[measured] CoCrFeMnNi (polycrystal, fcc, additively manufactured): Vickers hardness = 200 kgf/mm²
[measured] MoS2 (molybdenite, natural mineral, 100 g load, perpendicular to cleavage): Vickers hardness = 17 kgf/mm²
[measured] Al2O3 (ceramic, α): Vickers hardness = 1500 kgf/mm²
[measured] Ag (film, as electrodeposited, cyanide bath at 40 C, 5 g/l free KCN): Vickers hardness = 50 kgf/mm²
[measured] Mo0.797Re0.203 (300 K): Vickers hardness = 267 kgf/mm²
[measured] Ir (Fm-3m, film, fcc, electrodeposited): Vickers hardness = 900 kgf/mm²
[measured] Au0.1Pt0.9Ti3 (Pm-3n, W3O type, microhardness, annealed 50 days at 800 C then 62 days at 500 C): Vickers hardness = 1073 kgf/mm²
[measured] V (polycrystal, 99.8% pure, interstitial impurities, recrystallized): Vickers hardness = 80 kgf/mm²
[measured] ZrC (Fm-3m, NaCl type): Vickers hardness = 2925 kgf/mm²
[measured] Mo (polycrystal, 99.95 wt% Mo, arc cast, hot worked, recrystallized at 1100 C): Vickers hardness = 200 kgf/mm²
[measured] Mo0.9477Os0.0523 (300 K): Vickers hardness = 318 kgf/mm²
[measured] Cu (microhardness, HV0.02): Vickers hardness = 50 kgf/mm²
[measured] Ni3Al (powder, rapidly solidified powder, annealed at 800 C): Vickers hardness = 363 kgf/mm²
[measured] Cr2O3: Vickers hardness = 2955 kgf/mm²
[measured] HfC (film, fcc): Vickers hardness = 2700 kgf/mm²
[measured] Mo (100 g load, 99.99% pure): Vickers hardness = 172 kgf/mm²
[measured] KBr (load 0.02 N, 10 s): Vickers hardness = 11 kgf/mm²
[measured] V (Im-3m, bcc): Vickers hardness = 55 kgf/mm²
[measured] Fe2O3 (hematite, oxide scale on steel): Vickers hardness = 1000 kgf/mm²
[measured] Zr (hcp, 293 K): Vickers hardness = 180 kgf/mm²
[measured] MoS2 ((100) face, hexagonal, natural molybdenite): Vickers hardness = 900 kgf/mm²
[measured] SiC (ceramic, typical engineering ceramic, HV0.5): Vickers hardness = 2500 kgf/mm²
[measured] SiC (HV1, mean value): Vickers hardness = 3500 kgf/mm²
[measured] CuFe2S3 (isocubanite, 100 g load): Vickers hardness = 175 kgf/mm²